CO2 (solid, solid at -79 C, 194 K) | measured | density 1.6 g/cm³
Te (approximate value) | measured | density 6.2 g/cm³
Se (red, specific gravity relative to water, 293 K) | measured | density 4.5 g/cm³
CaAl2Si3O10(H2O)3 (Cc, scolecite) | measured | density 2.3 g/cm³
Pt0.892Rh0.108 | measured | density 21 g/cm³
Si3N4 (ceramic, hot pressed, typical grade, 298 K) | measured | density 3.2 g/cm³
WS2 (given as specific gravity) | measured | density 7.5 g/cm³
Al (Fm-3m, fcc) | measured | density 2.7 g/cm³
Pr2Pb3Sn3S12 (orthorhombic, calculated from lattice parameters) | measured | density 5.9 g/cm³
Tl2CdGeSe4 (tetragonal, calculated from X-ray cell) | measured | density 7 g/cm³
PuO2 (Fm-3m, fluorite, sintered at high temperature) | measured | density 11 g/cm³
Ca2Al4Si12O32(H2O)8 (Pc, yugawaralite) | measured | density 2.2 g/cm³
Ni6SnS2 (butianite, tetragonal) | measured | density 7.4 g/cm³
CaBe(PO4)F (P21/c, herderite) | measured | density 2.9 g/cm³
Cu2S (orthorhombic crystals) | measured | density 5.6 g/cm³
Fe (Fm-3m, γ, fcc, 1223 K) | measured | density 7.6 g/cm³